composition	pressure slope of the gap (experimental) [meV/GPa]
EuO (Fm-3m, 4f-5d transition, optical absorption)	-44